## (PbS)1.14(TaS2)2 (powder, misfit layer, monoclinic, PbS sublattice of incommensurate structure, 298 K)
Experimental results
unit cell: b = 5.794 Å

## Lu2Ni3B6 (298 K)
Experimental results
unit cell: a = 7.63 Å, b = 8.625 Å, c = 3.439 Å